## KCl (thermal trap depth, x-rayed, peak at -68 C, for F' centre (anion vacancy with two electrons))
Lab-measured results
defect level below the conduction band: 0.47 eV

## Si (acceptor, 0/-, enthalpy, for vacancy-oxygen pair (A-centre), 80 to 108 K)
Lab-measured results
defect level below the conduction band: 0.164 eV

## Si (diamond, acceptor, approximate, electron-irradiated, for divacancy)
Lab-measured results
defect level below the conduction band: 0.4 eV

## Si (interstitial O bound to a vacancy, for oxygen-vacancy pair)
Lab-measured results
defect level below the conduction band: 0.16 eV

## Si (interstitial, for B)
Lab-measured results
defect level below the conduction band: 0.45 eV

## GaN (Fe-related trap, for Fe)
Lab-measured results
defect level below the conduction band: 0.57 eV

## Si (double donor, neutral charge state (0/+), isolated substitutional, for Se)
Lab-measured results
defect level below the conduction band: 0.31 eV

## C (Fd-3m, diamond, deep donor, substitutional, approximate, for N)
Lab-measured results
defect level below the conduction band: 1.7 eV

## GaN (carbon interstitial related, n-type GaN, for C)
Lab-measured results
defect level below the conduction band: 1.25 eV

## GaAs (optical ionisation energy, Te-doped, annealed under As vapour, for Te and As vacancy related defect, 20 K)
Lab-measured results
defect level below the conduction band: 0.48 eV

## Si (E center, As-implanted n-type, for vacancy-As pair)
Lab-measured results
defect level below the conduction band: 0.42 eV

## Si (donor, emission activation energy, for oxygen donor)
Lab-measured results
defect level below the conduction band: 0.15 eV